Experimental results

Experiments find that In (face-centred tetragonal, 293 K) has a density of 7.3 g/cm³.